Measurements on Fe3(OH)2(Si2O5)2 (at 589 nm, middle principal value) yield a refractive index of 1.618.

Measurements on UO2(NO3)2(H2O)6 (at 589 nm, orthorhombic, greatest principal value) yield a refractive index of 1.58.